Experimental results

ZnS (F-43m, zincblende) was studied experimentally, and its static permittivity equals 8.1. As measured, BaMgF4 (neither constant stress nor constant strain, along c) is found to have a static permittivity of 8.4. As measured, ZrO2 (tetragonal, average over directions) is found to have a static permittivity of 34. As measured, Pb(Zn0.31Nb0.62Ti0.07)O3 (free (constant stress), along poling direction) is found to have a static permittivity of 3180. H2O (P63/mmc, ice Ih, 273.15 K) was studied experimentally, and its static permittivity equals 96. PbTiO3 (film, sputtered) was studied experimentally, and its static permittivity equals 150. GaAs (at 1 MHz, 298 K) was studied experimentally, and its static permittivity equals 13. PbSe (rock-salt) was studied experimentally, and its static permittivity equals 250.